Experimental results

CaF2 (298 K) by measurement -> Vickers hardness 1.8 GPa
Ni3Al (298 K) by measurement -> Vickers hardness 2.25 GPa
TiC (cubic) by measurement -> Vickers hardness 30 GPa
WC by measurement -> Vickers hardness 24 GPa
Co (P63/mmc, hcp, Meyer hardness, 1.08 HV) by measurement -> Vickers hardness 1.836 GPa
Al2O3 ((0001) face, sapphire, 2 N load, 15 s dwell, 298 K) by measurement -> Vickers hardness 28 GPa
Ti2AlC (polycrystal, 1 N load, 99.8% dense) by measurement -> Vickers hardness 4 GPa
SiC (ceramic, armour-grade tile, density 3.152 g/cm3) by measurement -> Vickers hardness 22.7 GPa
ZrC (ceramic, micro-hardness) by measurement -> Vickers hardness 20 GPa
Al2O3 (ceramic, HV 0.5 load, purity above 99.9 wt%, 298 K) by measurement -> Vickers hardness 19.3 GPa
TiB2 (873 K) by measurement -> Vickers hardness 7.8 GPa
Ti2AlC (steady state at high load) by measurement -> Vickers hardness 3 GPa
B4C (ceramic, 19.6 N load, 99.9% dense, 298 K) by measurement -> Vickers hardness 33.5 GPa
Y3Al5O12 (Ia-3d, garnet) by measurement -> Vickers hardness 12.8 GPa
Ta (polycrystal, as-sintered bar, before cold rolling) by measurement -> Vickers hardness 0.95 GPa
ReB2 (hexagonal) by measurement -> Vickers hardness 22 GPa
TiN (ceramic, load 5 N, 98% dense, high-pressure sintered from 80 nm powder, 293 K) by measurement -> Vickers hardness 14.5 GPa
BN (c-BN) by measurement -> Vickers hardness 70 GPa
Cr2O3 (R-3c, corundum type, approximate) by measurement -> Vickers hardness 29 GPa
CrN by measurement -> Vickers hardness 10.78 GPa
Ti3AlC2 (polycrystal, 10 N load, approximate, 298 K) by measurement -> Vickers hardness 3 GPa
TiB2 (ceramic, load 0.5 N, fine-grained, sintered 1400 C at 4 GPa, 1-3% porosity, 293 K) by measurement -> Vickers hardness 31.5 GPa
Al (fcc) by measurement -> Vickers hardness 0.167 GPa
TiC (ceramic, spark plasma sintered at 1900 °C, 99.9% dense) by measurement -> Vickers hardness 25.7 GPa